Experimental results

- YAu (Pm-3m, B2): melting point (measured) 1873 K
- Ir (approximate): melting point (measured) 2722 K